Measured properties

SiC (with activation energy 4.9 eV, for Al) | experimental | diffusion prefactor D0 0.2 cm²/s
Fe (Im-3m, α, for Fe, 973 to 1063 K) | experimental | diffusion prefactor D0 2.9 cm²/s
Ag0.937Cd0.063 (for Cd, 844 to 1195 K) | experimental | diffusion prefactor D0 0.328 cm²/s
Cu (for Ag) | experimental | diffusion prefactor D0 0.63 cm²/s
Pb (Fm-3m, fcc, for Pb, 453 to 602 K) | experimental | diffusion prefactor D0 1.3 cm²/s
Nb (combined data from several sources, for N, 623 to 1873 K) | experimental | diffusion prefactor D0 0.063 cm²/s
TiO1.259 (high-temperature form, defective NaCl structure, for Ti) | experimental | diffusion prefactor D0 0.4 cm²/s
Fe3O4 (for Fe, 1072 to 1260 K) | experimental | diffusion prefactor D0 5.2 cm²/s
GaP (component I, for Au, 1323 to 1523 K) | experimental | diffusion prefactor D0 8 cm²/s
Zr (P63/mmc, α, for Co, along c, 860 to 990 K) | experimental | diffusion prefactor D0 40000 cm²/s
Al2O3 (for Al) | experimental | diffusion prefactor D0 28 cm²/s
LiF (for Na) | experimental | diffusion prefactor D0 41 cm²/s
Zr (polycrystal, β, for Zr, 1173 to 1473 K) | experimental | diffusion prefactor D0 0.04 cm²/s
Fe (α, for H, 673 to 1173 K) | experimental | diffusion prefactor D0 0.0022 cm²/s
Au (for Hg, 873 to 1300 K) | experimental | diffusion prefactor D0 0.116 cm²/s
InSb (with activation energy 0.52 eV, for Cd) | experimental | diffusion prefactor D0 1.23e-09 cm²/s